In the laboratory, Hg2(H2PO4)2 (P21/c, for Hg-Hg) shows a bond length of 2.499 Å.
In the laboratory, Sr3SiO5 (P4/ncc, Sr(1)-O(2), shortest for Sr(1) site, for Sr-O) shows a bond length of 2.54 Å.
According to lab measurements, HgTe (for Hg-Te) has a bond length of 2.79 Å.
In the laboratory, Th2N2Bi (I4/mmm, U2N2Sb type, body-centered tetragonal, for Th-Bi) shows a bond length of 3.58 Å.
According to lab measurements, NaNH4SeO4(H2O)2 (II, Na(I)-O7', for Na-O, 148 K) has a bond length of 2.41 Å.
According to lab measurements, PuGa3 (trigonal, for Pu-Ga) has a bond length of 3.02 Å.
In the laboratory, FeOCl (for Fe-O) shows a bond length of 2.03 Å.
In the laboratory, RhTe (P63/mmc, NiAs type, for Rh-Te) shows a bond length of 2.7 Å.
According to lab measurements, Tl (P63/mmc, α, hcp, for Tl-Tl, 298 K) has a bond length of 3.407 Å.
In the laboratory, La0.8Pb0.2Fe0.5Ti0.5O3 (powder, orthorhombic perovskite, mean over mixed Fe/Ti site, for Fe-O) shows a bond length of 2.008 Å.
According to lab measurements, Cd (hcp, neighbours within basal plane, for Cd-Cd, in the basal plane) has a bond length of 2.97 Å.
In the laboratory, ZnPdF6 (R-3, LiSbF6 type, for Pd-F) shows a bond length of 1.85 Å.
In the laboratory, FeAsS (arsenopyrite, for As-Fe) shows a bond length of 2.36 Å.
In the laboratory, CoGe (mC16, for Co-Ge) shows a bond length of 2.34 Å.
In the laboratory, Li (bcc, for Li-Li, 298 K) shows a bond length of 3.03 Å.
In the laboratory, Xe2SO3F3AsF6 (P21/c, terminal oxygen, for S-O) shows a bond length of 1.39 Å.